Reported measurements

compound & method & activation energy of diffusion [kJ/mol] \\
\hline
Zr (Zr with 0.89% H, for H, 228 K) & experiment & 48.5 \\
Cu (polycrystal, for Cd, 983 to 1309 K) & experiment & 194 \\
CaF2 (for Xe, 973 to 1213 K) & experiment & 578.6 \\
BeO (for Be) & experiment & 477 \\
Ag (polycrystal, for Pt, 923 to 1223 K) & experiment & 238.2 \\
Ta (Im-3m, bcc, bulk self-diffusion, for Ta) & experiment & 413 \\
Fe (polycrystal, for Fe, 1273 to 1573 K) & experiment & 280.5 \\
Ag (bulk (lattice) diffusion, for Ag) & experiment & 192.5 \\
Al0.978Mg0.022 (interdiffusion, for Mg, 668 to 808 K) & experiment & 146 \\
Al (chemical diffusion, 0-0.215 at.% Cu, for Cu, 778 to 908 K) & experiment & 130.29 \\
Th (for Th) & experiment & 349 \\
Zr (β, for H, 1033 to 1283 K) & experiment & 34.8 \\
Al2O3 (for O) & experiment & 461 \\
Ta (interstitial N, Ta-0.11% N, for N, 607 K) & experiment & 156.9 \\
Th (for H, 573 to 1173 K) & experiment & 40.82 \\
Zr (β, low-energy term of two-exponential fit, for U, 1223 to 1773 K) & experiment & 82.5 \\
Al0.631Zn0.369 (for Zn, 633 to 723 K) & experiment & 101 \\
Al0.9843Cu0.0157 (polycrystal, for Zn, 754 to 855 K) & experiment & 120.9 \\
Zn (for Au, in the basal plane, 620 to 688 K) & experiment & 124 \\
In (for Au, 298 to 413 K) & experiment & 28 \\
Li (polycrystal, for Li, 308 to 451 K) & experiment & 53.06 \\
Al2O3 (for O) & experiment & 637 \\
Ni3Al (for Co) & experiment & 325 \\
Mg (for Sn, 748 to 903 K) & experiment & 150 \\
Au (polycrystal, for Co, 973 to 1323 K) & experiment & 183.4 \\
U (polycrystal, γ, least squares fit to three measurements, for U, 1076 to 1342 K) & experiment & 111.8 \\
Ni (fcc, for Ni) & experiment & 283 \\
Ni0.79Co0.21 (for Co, 1436 to 1666 K) & experiment & 255.8 \\
Tm2O3 (for O, 1288 to 1508 K) & experiment & 190.75 \\
Ti0.9Fe0.1 (β, chemical diffusion, for Fe, 973 to 1573 K) & experiment & 193.2 \\
ZrSiO4 (I41/amd, zircon, radiogenic 4He, various natural zircons, for He) & experiment & 168 \\
ZrSiO4 (zircon, for Th) & experiment & 796 \\